Measured properties

## PbZr0.78Ti0.22O3 (approximate, at tricritical composition)
Measured results
ferroelectric Curie temperature: 610 K

## BiFeO3 (R3c, rhombohedral perovskite)
Measured results
ferroelectric Curie temperature: 1043 K

## K0.95Li0.05Ta0.22Nb0.78O3 (dielectric peak)
Measured results
ferroelectric Curie temperature: 560 K

## YCrO3 (diffuse transition, from minimum of absorption slope)
Measured results
ferroelectric Curie temperature: 430 K

## BaTi2O5 (along b)
Measured results
ferroelectric Curie temperature: 750 K

## PbTiO3 (first-order transition, cubic m3m to tetragonal 4mm, approximate)
Measured results
ferroelectric Curie temperature: 763 K

## BiFeO3 (distorted perovskite)
Measured results
ferroelectric Curie temperature: 1090 K

## YMnO3 (P63cm, hexagonal, structural transition P63cm to paraelectric P63/mmc)
Measured results
ferroelectric Curie temperature: 1300 K

## Ba0.99Mg0.01Ti2O5 (polycrystal)
Measured results
ferroelectric Curie temperature: 666 K

## Li2Ge7O15 (Cr3+-doped, on cooling)
Measured results
ferroelectric Curie temperature: 283.5 K

## TbMnO3 (onset of cycloidal spin order)
Measured results
ferroelectric Curie temperature: 28 K

## PbSc0.29Nb0.29Ti0.42O3 (perovskite, morphotropic phase boundary composition)
Measured results
ferroelectric Curie temperature: 533 K

## Gd2(MoO4)3 (improper ferroelectric-ferroelastic)
Measured results
ferroelectric Curie temperature: 436 K

## BiFeO3 (perovskite)
Measured results
ferroelectric Curie temperature: 1110 K

## BiK(TiO3)2
Measured results
ferroelectric Curie temperature: 643 K

## Ba0.9Sr0.1TiO3 (ceramic, cubic-tetragonal transition, on heating)
Measured results
ferroelectric Curie temperature: 371.36 K